Measured properties

Task: give the experimental result for InSb (F-43m, zincblende, 300 K).
Answer: band gap 0.2 eV

Q: What band gap has been measured for Si (cubic, indirect)?
A: 1.11 eV.